By experiment, one obtains for Na0.71Ca0.29Al1.29Si2.71O8 (plagioclase, displacement along [100], along [001]) a transverse speed of sound of 3.27 km/s.
By experiment, one obtains for W (isotropic average from single-crystal elastic constants, 297 K) a transverse speed of sound of 2.883 km/s.
Measurements on Zn4Si2O7(OH)2(H2O) (Imm2, hemimorphite, isotropic aggregate, Hashin-Shtrikman average from single-crystal moduli, 298 K) yield a transverse speed of sound of 2.77 km/s.
Measurements on SrTiO3 (polycrystal, perovskite structure) yield a transverse speed of sound of 4.78 km/s.
Measurements on ZnO (Y-cut plate, piezoelectrically active mode, in the basal plane) yield a transverse speed of sound of 2.88 km/s.
Measurements on Fe (isotropic medium value, 298 K) yield a transverse speed of sound of 3.29 km/s.
Measurements on BaF2 (along [111], 298 K) yield a transverse speed of sound of 2.3 km/s.
Measurements on SiC (ceramic, SiC-B grade, density 3.23 g/cm3) yield a transverse speed of sound of 7.74 km/s.
By experiment, one obtains for Ba2NaNb5O15 (along Y) a transverse speed of sound of 3.7 km/s.
By experiment, one obtains for Fe2O3 (hematite) a transverse speed of sound of 4.3 km/s.
By experiment, one obtains for K (polarised along [1-10], along [110], 190 K) a transverse speed of sound of 0.68 km/s.
By experiment, one obtains for C60 (3D-polymerized fullerite, ultrahard, quenched after synthesis at 13 GPa and 1870 K) a transverse speed of sound of 9.7 km/s.
Measurements on Si yield a transverse speed of sound of 5.39 km/s.
By experiment, one obtains for KCl0.923Br0.077 (Fm-3m, rock salt, Hill average of single-crystal elastic constants, 298 K) a transverse speed of sound of 2.127 km/s.
Measurements on Mg2SiO4 (Pnma, forsterite (olivine)) yield a transverse speed of sound of 5.02 km/s.
By experiment, one obtains for FeCO3 (siderite, isotropic polycrystalline average) a transverse speed of sound of 3.59 km/s.